Laboratory data

| formula | cohesive energy [kJ/mol], measured |
|---|---|
| C (enthalpy of atomization) | 717 |
| In (extrapolated to the melting point) | 241 |